composition, source, standard entropy [J/(mol K)]
FeCO3, experimental, 95
BeCl2 (298 K), experimental, 83
PbO (298 K), experimental, 68
"TeO2 (tetragonal, 298 K)", experimental, 70
"NH4Cr(SO4)2(H2O)12 (Pa-3, 298 K)", experimental, 715
K2S5 (triclinic), experimental, 257
"CaCO3 (R-3c, calcite)", experimental, 93
"HgBr2 (Cmc21, 298 K)", experimental, 170
"KAl3Si3O10(OH)2 (muscovite, 298 K)", experimental, 306
CrO2 (298 K), experimental, 48
"P (white α, 298.15 K)", experimental, 41
Th (298 K), experimental, 54
YI3 (hexagonal), experimental, 201
HgI2 (298 K), experimental, 171
SiO2 (amorphous), experimental, 49
"ZrSiO4 (I41/amd, zircon, 298 K)", experimental, 84
Be (298.15 K), experimental, 9.5
CaS, experimental, 57
CdBr2 (298 K), experimental, 137
"NaCa2Mg4Al3Si6O22(OH)2 (C2/m, pargasite, 298 K)", experimental, 591
Ge (298.15 K), experimental, 31
"CaCO3 (Pnma, aragonite)", experimental, 89
"Bi2Se3 (R-3m, 298 K)", experimental, 240
Cd (298 K), experimental, 51